Reported measurements

- Cs (at 488 nm): refractive index (measured) 0.315